## La0.2Ce0.3Pr0.3Sm0.1Gd0.1OBiS2 (LaOBiS2 type)
Experimental results
superconducting temperature: 3 K

## Pd7P3 (low-temperature, complex)
Experimental results
superconducting temperature: 0.7 K

## Pb0.38Bi0.62 (metastable intermediate phase, transformation at 240 K)
Experimental results
superconducting temperature: 7.3 K

## Mo3Se4
Experimental results
superconducting temperature: 6.4 K